Pb5(VO4)3Cl | measured | density 6.9 g/cm³
PSBr3 (cubic, 290 K) | measured | density 2.85 g/cm³